Values from experiment

In the laboratory, H2O (ice Ih, at the melting point, from fit to measured data, 273 K) shows a heat capacity of 37.8 J/(mol K). According to lab measurements, AlN (ceramic, 95% purity, zero open porosity) has a heat capacity of 30.8 J/(mol K). In the laboratory, Zn (hexagonal, 293 K) shows a heat capacity of 25.2 J/(mol K). In the laboratory, Ti (P63/mmc, polycrystal, α, hcp, commercially pure, ASTM Grade 1) shows a heat capacity of 25.3 J/(mol K). According to lab measurements, U (298 K) has a heat capacity of 27.87 J/(mol K). According to lab measurements, GaCl3 (298.15 K) has a heat capacity of 118.4 J/(mol K). In the laboratory, Ag (mean 0-100 C, 273 to 373 K) shows a heat capacity of 25.2 J/(mol K). According to lab measurements, PdTe2 (P-3m1, merenskyite, 298.15 K) has a heat capacity of 76.6 J/(mol K). According to lab measurements, SiO2 (α-cristobalite, 298 K) has a heat capacity of 44.21 J/(mol K). According to lab measurements, Au (mean value, about room temperature to 100 C) has a heat capacity of 26.4 J/(mol K). In the laboratory, KCl (298 K) shows a heat capacity of 51.3 J/(mol K). According to lab measurements, K2B8O13 (298.15 K) has a heat capacity of 321.29 J/(mol K). In the laboratory, Ti (99% Ti, 298 K) shows a heat capacity of 26 J/(mol K). According to lab measurements, As2O3 (octahedral, 296.6 K) has a heat capacity of 95.3 J/(mol K). According to lab measurements, CaSO4(H2O)2 (C2/c, gypsum, 298 K) has a heat capacity of 186.02 J/(mol K). In the laboratory, Fe (273 to 373 K) shows a heat capacity of 26 J/(mol K). According to lab measurements, HgS (α) has a heat capacity of 48 J/(mol K). In the laboratory, NbC (298.15 K) shows a heat capacity of 36.86 J/(mol K). In the laboratory, CuO (298 K) shows a heat capacity of 42 J/(mol K). According to lab measurements, Li (mean over 0-100 C, 273 to 373 K) has a heat capacity of 25 J/(mol K). According to lab measurements, Yb (β, 298 K) has a heat capacity of 26.7 J/(mol K). According to lab measurements, Al (99.99% purity, mean over 0-100 C, 273 to 373 K) has a heat capacity of 24.7 J/(mol K). In the laboratory, Sn (body-centred tetragonal) shows a heat capacity of 26.8 J/(mol K). According to lab measurements, InP (cubic, 300 K) has a heat capacity of 45.4 J/(mol K).